Reported measurements

| composition | density [g/cm³], measured |
|---|---|
| Ru (hexagonal, 293 K) | 12.1 |
| ZnTe | 5.72 |
| H2TeO3 (298 K) | 3 |
| Hg2Cl2 (tetragonal, 293 K) | 7.15 |
| Ca2Al2Si3O10(OH)2 (prehnite, natural mineral, typical average) | 2.87 |
| SiO2 (amorphous, bulk silica) | 2.19 |
| Al2O3 (ceramic, true density) | 3.97 |
| Mn4AsSi3O12(OH) (tiragolloite) | 3.84 |
| HgS (cinnabar, from specific gravity) | 8.08 |
| SnCl2 (orthorhombic) | 3.9 |
| Fe80P13C7 (amorphous) | 6.97 |
| H2O (ice, 250 K) | 0.92 |
| Lu2Fe14B | 8.41 |
| Ca4Al8Si16O48(H2O)14 (leonhardite, natural mineral, minor Na and K) | 2.29 |
| AlN (powder, powder with about 2% impurities) | 3.23 |
| Zn (solid at the melting point) | 6.84 |